## AuIn2 (Fm-3m, CaF2 type, from 1.4-4.2 K heat capacity, calorimetric)
Experimental results
Debye temperature: 187 K